For BaGeOS2, Eg = 4.43 eV.

For Li4MgGe2S7, Eg = 4.12 eV.

The conduction band of Ag2ZnSiS4 lies around 3.28 eV above its valence band.

With a band gap of about 2.66 eV, K2Ag2SnS4 is a semiconductor.